Reported measurements

formula, source, Vickers hardness [kgf/mm²]
"Al8FeMnSi2 (film, reaction-synthesised coating on Co-Cr-Mo alloy, formed at 1023 K and 1.50 kg/mm2)", lab-measured, 1083
"Be3Al2Si6O18 (P6/mcc, beryl, average for natural beryl)", lab-measured, 1300
"Zn (film, eta, HV0.05, layer in hot-dip galvanized coating on steel)", lab-measured, 50
"Nb (Im-3m, bcc, 1073 K)", lab-measured, 65
Fe0.9799Rh0.0201 (77 K), lab-measured, 202
"Ge (Fd-3m, diamond)", lab-measured, 780
"Gd3Sc2Ga3O12 (Ia-3d, (111) face, garnet, Nd, Cr-doped)", lab-measured, 1250
TiC (fcc), lab-measured, 2850
Ho (10 kg load), lab-measured, 42
"Ag2Te (hessite, 30 g load, mean of natural mineral grains)", lab-measured, 17.4
Al2O3, lab-measured, 2000
Mo0.952Pt0.048 (300 K), lab-measured, 674
"Ti75V10Si15 (amorphous, melt-quenched ribbon, 100 g load)", lab-measured, 570
"Al (polycrystal, coarse-grained pure aluminium, approximate value)", lab-measured, 20
"Mg (polycrystal, hot extruded at 350 C, microhardness)", lab-measured, 41
Pt0.798Ir0.202, lab-measured, 200
"Ti (polycrystal, commercially pure grade, annealed)", lab-measured, 175
"FeAsS (P21/c, arsenopyrite)", lab-measured, 1100
"Al2O3 (ceramic, HV0.1, medical grade, grain size 1.8 um)", lab-measured, 2000
"Mg87.5Ca5Ni7.5 (amorphous, melt-spun metallic glass)", lab-measured, 176
Hf (30 kg load), lab-measured, 260
"MnO2 (pyrolusite, natural mineral, 100 g load, microcrystalline)", lab-measured, 292
"Ti0.5Nb0.5 (polycrystal, annealed 800 °C and water quenched)", lab-measured, 147
"BN (polycrystal, cubic, 25 kg load, approximate, translucent sintered body)", lab-measured, 7000
"Pt0.826Rh0.174 (polycrystal, melted, annealed, Pt-10 wt% Rh, 298 K)", lab-measured, 75
"Ru (HV 5, 300 K)", lab-measured, 350
"Ni (film, electrodeposited, chloride-acetate bath)", lab-measured, 350
SiO2 (amorphous), lab-measured, 635
"PdNiAs (majakite, 50 g load)", lab-measured, 520
"Ti (polycrystal, commercially pure grade TA2)", lab-measured, 110
"FeZn13 (monoclinic, HV0.05, top of layer in hot-dip galvanized coating)", lab-measured, 192
Ta (annealed), lab-measured, 95